Laboratory data

Experiments find that Fe0.3Ni0.7 (473 K) has a magnetic anisotropy constant of 0.0002 MJ/m³. Experiment gives Co (hexagonal, 298 K) a magnetic anisotropy constant of 0.41 MJ/m³. Experiment gives Tb (uniaxial Ku1, 4.2 K) a magnetic anisotropy constant of -56.5 MJ/m³. Experiment gives Co (hexagonal, K1, 298 K) a magnetic anisotropy constant of 0.4 MJ/m³. Experiments find that Tb3Fe5O12 (Ia-3d, garnet, K1, 80 K) has a magnetic anisotropy constant of -0.076 MJ/m³. Experiments find that Y3Fe5O12 (K1, 293 K) has a magnetic anisotropy constant of -0.0007 MJ/m³. Experiments find that Co0.0358Mn0.820Fe2.135O4 (200 K) has a magnetic anisotropy constant of 0.0224 MJ/m³. Experiment gives Fe3P (tetragonal, 293 K) a magnetic anisotropy constant of -0.55 MJ/m³. Experiment gives Co0.8Fe2.2O4 (cubic ferrite, aged 3 days at 150 C, 293 K) a magnetic anisotropy constant of 0.29 MJ/m³. Experiments find that YCo5 (uniaxial K1) has a magnetic anisotropy constant of 5.2 MJ/m³. Experiments find that Y3Fe5O12 (K1, doped with 1.0 wt% Ru and 0.48 wt% Zn, 77 K) has a magnetic anisotropy constant of 0.082 MJ/m³. Experiment gives Fe0.15Co0.25Ni0.60 (Fm-3m, fcc, K1; alloy percentages not stated as at.% or wt.%, 474 K) a magnetic anisotropy constant of -0.00103 MJ/m³. Experiments find that Co (hcp, K1, uniaxial) has a magnetic anisotropy constant of 0.41 MJ/m³. Experiment gives TbMn2Ge2 (K1) a magnetic anisotropy constant of 8.4 MJ/m³. Experiment gives NiFe2O4 (300 K) a magnetic anisotropy constant of -0.0062 MJ/m³. Experiments find that NiFe2O4 (K1, 298 K) has a magnetic anisotropy constant of -0.0051 MJ/m³.